Experimental results

formula & method & work function [eV] \\
\hline
ThB6 (extrapolated to 0 K; increases linearly with temperature) & experiment & 2.92 \\
CaO (film, oxide coating) & experiment & 1.77 \\
Ba3Lu4O9 (thermionic, 1300 K) & experiment & 2.36 \\
W ((100) face, 298 K) & experiment & 4.65 \\
Ag (mean of literature values) & experiment & 4.36 \\
Ge (Fd-3m, diamond) & experiment & 5 \\
Cr5B3 (extrapolated to 0 K from linear high-temperature dependence) & experiment & 2.72 \\
As ((111) face) & experiment & 3.75 \\
Cu (film, deposited at 77 K, annealed at 333 K) & experiment & 5.11 \\
Mo (outgassed surface) & experiment & 4.41 \\
Mo (film, film on glass) & experiment & 4.21 \\
Te & experiment & 4.3 \\
W (clean surface) & experiment & 4.62 \\
W (mean of scattered literature measurements) & experiment & 4.63 \\
Zr (Richardson plot, bulk metal) & experiment & 4.12 \\
W ((233) face) & experiment & 4.46 \\
LaB6 (vacuum work function) & experiment & 2.7 \\
Al & experiment & 4.3 \\
Au & experiment & 5.38 \\
Re (average value) & experiment & 4.8 \\
Ni (film, sintered at 200 C) & experiment & 5.3 \\
W (polycrystal, effective value from Na ionization slope, patchy surface) & experiment & 4.7 \\
CeB6 (Richardson constant 3.6) & experiment & 2.59 \\
ThO2 (oxide cathode) & experiment & 2.5 \\